Laboratory data

As measured, DyCl3 (γ, 298 K) is found to have a formation enthalpy of -234.8 kcal/mol.
ErI3 (298 K) was studied experimentally, and its formation enthalpy equals -146.5 kcal/mol.
NbOCl2 (298 K) was studied experimentally, and its formation enthalpy equals -185.1 kcal/mol.
UO3(H2O) (ε, monoclinic, 298 K) was studied experimentally, and its formation enthalpy equals -366 kcal/mol.
Ba3Al2O6 (298 K) was studied experimentally, and its formation enthalpy equals -845.58 kcal/mol.
As measured, Ce3S4 (298 K) is found to have a formation enthalpy of -421.5 kcal/mol.
As measured, CaO (Fm-3m, NaCl structure) is found to have a formation enthalpy of -152 kcal/mol.
NH4HF2 (solid, 298 K) was studied experimentally, and its formation enthalpy equals -191.9 kcal/mol.
Mg3Sb2 (298 K) was studied experimentally, and its formation enthalpy equals -79 kcal/mol.
BaBr2 (298 K) was studied experimentally, and its formation enthalpy equals -180.38 kcal/mol.
As measured, NaO2 (298 K) is found to have a formation enthalpy of -62 kcal/mol.
As measured, Ca3Bi2 (298 K) is found to have a formation enthalpy of -126 kcal/mol.
As measured, Sb2O3 (orthorhombic) is found to have a formation enthalpy of -169.3 kcal/mol.
As measured, Al2O3 (α, 298 K) is found to have a formation enthalpy of -399 kcal/mol.
FeSO4(H2O)4 (298.15 K) was studied experimentally, and its formation enthalpy equals -508.9 kcal/mol.
As measured, MgF2 is found to have a formation enthalpy of -261.5 kcal/mol.